## SiO2 (amorphous, quartz glass fibre, 298 K)
Experimental results
density: 2.2 g/cm³

## Al23O27N5 (ALON)
Experimental results
density: 3.69 g/cm³

## Tl
Experimental results
density: 11.88 g/cm³

## PbF2 (orthorhombic)
Experimental results
density: 8.37 g/cm³

## Nb (annealed sheet)
Experimental results
density: 8.55 g/cm³

## CdThO3 (perovskite type)
Experimental results
density: 7.806 g/cm³

## LaSrCo0.5Fe0.5O3.942 (I4/mmm, powder, Ruddlesden-Popper n=1, from lattice constants, pO2 = 0.1 atm, 967 K)
Experimental results
density: 5.999 g/cm³

## Al2SiO5 (kyanite, specific gravity of mineral)
Experimental results
density: 3.6 g/cm³

## MnWO4 (huebnerite)
Experimental results
density: 7.12 g/cm³

## NpSi2 (I41/amd, ThSi2 type)
Experimental results
density: 9.03 g/cm³

## Cu5FeS4 (bornite, specific gravity of mineral)
Experimental results
density: 5.1 g/cm³

## Cs (273 K)
Experimental results
density: 1.903 g/cm³

## Fe7Si8O22(OH)2 (C2/m, grunerite, 298 K)
Experimental results
density: 3.603 g/cm³

## Mg3Si4O10(OH)2 (talc)
Experimental results
density: 2.8 g/cm³

## SiO2 (β-quartz (low, trigonal), 298 K)
Experimental results
density: 2.65 g/cm³

## Cu2GeTe3 (300 K)
Experimental results
density: 5.95 g/cm³

## SiO2 (amorphous, continuous fiber, 99.95 wt% SiO2)
Experimental results
density: 2.2 g/cm³

## VC (Fm-3m, cubic B1, calculated from lattice constant)
Experimental results
density: 5.71 g/cm³

## Ni(H2PO2)2(H2O)6 (cubic)
Experimental results
density: 1.82 g/cm³

## Pb5(AsO3)3Cl (finnemanite)
Experimental results
density: 7.265 g/cm³

## Al2SiO5 (Pnma, sillimanite)
Experimental results
density: 3.2386 g/cm³

## HfO2 (monoclinic)
Experimental results
density: 10.3 g/cm³

## Mg2Si (Fm-3m, antifluorite, solid at the melting point, 1375 K)
Experimental results
density: 1.84 g/cm³

## Al2O3 (sapphire, 4.2 K)
Experimental results
density: 4 g/cm³

## W0.97Re0.03 (polycrystal)
Experimental results
density: 19.4 g/cm³

## CdS (F-43m, sphalerite)
Experimental results
density: 4.826 g/cm³

## MgO (Fm-3m, periclase)
Experimental results
density: 3.585 g/cm³

## KF
Experimental results
density: 2.528 g/cm³

## Fe2C (hexagonal)
Experimental results
density: 7.16 g/cm³

## Nd (hexagonal)
Experimental results
density: 7.01 g/cm³

## Cr23C6
Experimental results
density: 6.99 g/cm³

## RbBrO4 (298 K)
Experimental results
density: 3.68 g/cm³